Values from experiment

- PbS (galena): heat capacity (experimental) 50 J/(mol K)
- Er (P63/mmc, hcp, 293 K): heat capacity (experimental) 28 J/(mol K)
- Ag (273 K): heat capacity (experimental) 25.33 J/(mol K)
- Y3Al5O12: heat capacity (experimental) 350 J/(mol K)